Researchers measured Co0.5Zn0.5Fe2O4 (Fd-3m, spinel, ferrimagnetic Néel temperature) and found that its Curie temperature is 400 K.
Researchers measured La0.7Sr0.3Mn0.8Cr0.2O3 and found that its Curie temperature is 286 K.
When Ni3Al (Ni3Al) is measured, the Curie temperature is 43 K.
Researchers measured Co61.6Gd8.9Mo14.0Ar15.5 (amorphous, film) and found that its Curie temperature is 410 K.
Researchers measured Mn0.81PS3K0.38(H2O) (ferrimagnetic hydrated intercalate of MnPS3) and found that its Curie temperature is 20 K.
Researchers measured Cr0.09Co0.91S2 and found that its Curie temperature is 210 K.
Researchers measured Dy (P63/mmc, hcp, spiral state above) and found that its Curie temperature is 85 K.
When Fe23B6 (Fm-3m, Cr23C6 type) is measured, the Curie temperature is 698 K.
When MnSi (P213, B20, paramagnetic to helimagnetic transition) is measured, the Curie temperature is 30 K.
Researchers measured Fe79Nb7B14 (amorphous) and found that its Curie temperature is 372 K.
Researchers measured LuFe2O4 (onset of ferrimagnetic order) and found that its Curie temperature is 240 K.
Researchers measured (Fe0.77Cr0.23)75P16B6Al3 (amorphous) and found that its Curie temperature is 184 K.
Researchers measured Gd1.42Y1.53Pb0.05Fe4.03Mn0.28Ga0.68O12 (film, (110) epitaxial garnet film) and found that its Curie temperature is 443 K.
Researchers measured Pd2MnSn (Heusler) and found that its Curie temperature is 189 K.
Researchers measured La0.6Sr0.2Ba0.2MnO3 and found that its Curie temperature is 354 K.
Researchers measured Y2Fe17 (P63/mmc, Th2Ni17 type) and found that its Curie temperature is 320 K.
Researchers measured RbNi0.75Co0.25F3 (6H) and found that its Curie temperature is 115 K.
Researchers measured CsFeF3 (6H) and found that its Curie temperature is 60 K.
Researchers measured NaFe4Sb12 (filled skutterudite, approximate) and found that its Curie temperature is 85 K.
Researchers measured Y0.8Sm0.2Fe2 and found that its Curie temperature is 541 K.
Researchers measured MnFe2O4 (Fd-3m, polycrystal, spinel, 15% inversion, in 1 kOe) and found that its Curie temperature is 561 K.
When Mn0.5Mg0.5Fe2O4 (polycrystal) is measured, the Curie temperature is 543 K.
Researchers measured YFe9.5Mo2.5 (I4/mmm, ThMn12 type) and found that its Curie temperature is 300 K.
When Pd0.9Ni0.1 (approximate value) is measured, the Curie temperature is 100 K.
When Cr2Ge2Te6 (bulk, approximate) is measured, the Curie temperature is 68 K.
Researchers measured YCo11Ti (I4/mmm, ThMn12 type) and found that its Curie temperature is 1040 K.
When LaCoAsO (P4/nmm, ZrCuSiAs type) is measured, the Curie temperature is 66 K.
Researchers measured CoNiVO4 (Fd-3m, spinel) and found that its Curie temperature is 188 K.
When BaIrO3 (5H, approximate; weak ferromagnet) is measured, the Curie temperature is 50 K.
Researchers measured Sr2MnReO6 (Fm-3m) and found that its Curie temperature is 120 K.
When NiFe2O4 (ferrimagnet) is measured, the Curie temperature is 860 K.
When GdFe2 (Fd-3m, MgCu2 type) is measured, the Curie temperature is 813 K.